Reported measurements

CsCl (beta) by measurement -> melting point 918 K
ZnIn2Te4 (I-4, melting or solidus temperature) by measurement -> melting point 1070 K